Reported measurements

- GaAs0.34Sb0.66 (ceramic, lattice part, hot pressed, 300 K): thermal conductivity (experimental) 0.055 W/(cm K)
- C (graphite, pyrolytic graphite, in the basal plane, 373.2 K): thermal conductivity (experimental) 15 W/(cm K)
- Mg (at least 99.9% pure, 900 K): thermal conductivity (experimental) 1.4 W/(cm K)
- AgBr (341.2 K): thermal conductivity (experimental) 0.0071 W/(cm K)
- Ge (lattice part): thermal conductivity (experimental) 0.6 W/(cm K)
- S (amorphous, 83.2 K): thermal conductivity (experimental) 0.0016 W/(cm K)
- Ca0.19Ba0.81TiO3 (specimen density 5.28 g/cm3, 421.7 K): thermal conductivity (experimental) 0.03 W/(cm K)
- La (273 K): thermal conductivity (experimental) 0.13 W/(cm K)
- InSb (300 K): thermal conductivity (experimental) 0.18 W/(cm K)
- Si (sample resistivity 0.0020 ohm cm): thermal conductivity (experimental) 1.1 W/(cm K)
- ZrC0.72 (ceramic, sintered, carbon-deficient, 298.2 K): thermal conductivity (experimental) 0.094 W/(cm K)
- Mg (purity at least 99.9%, 900 K): thermal conductivity (experimental) 1.4 W/(cm K)
- V (973 K): thermal conductivity (experimental) 0.39 W/(cm K)
- Cu: thermal conductivity (experimental) 3.7 W/(cm K)
- Sb (273 K): thermal conductivity (experimental) 0.26 W/(cm K)
- Bi2Te2Se (lattice part, n-type, 300 K): thermal conductivity (experimental) 0.013 W/(cm K)
- Be3Al2Si6O18 (P6/mcc, beryl, golden beryl variety, along c, 411.1 K): thermal conductivity (experimental) 0.039 W/(cm K)
- SiO2 (amorphous, film, thermally grown oxide, guide value, 298 K): thermal conductivity (experimental) 0.014 W/(cm K)
- Ni (purity at least 99.9%, 1 K): thermal conductivity (experimental) 0.64 W/(cm K)
- Al6Si2O13 (mullite, 401.7 K): thermal conductivity (experimental) 0.037 W/(cm K)
- InSb (doped, conductivity 2000 S/cm, 298 K): thermal conductivity (experimental) 0.17 W/(cm K)
- PbTe (300 K): thermal conductivity (experimental) 0.025 W/(cm K)
- CaSnO3 (specimen density 5.08 g/cm3, 0.57% water absorption, 338.6 K): thermal conductivity (experimental) 0.033 W/(cm K)
- Zr (2000 K): thermal conductivity (experimental) 0.31 W/(cm K)